Experimental results

As measured, BaO (nonstoichiometric phase, 298 K) is found to have a formation enthalpy of -558.6 kJ/mol.
As measured, Fe1.04Se (β, 298.15 K) is found to have a formation enthalpy of -69.6 kJ/mol.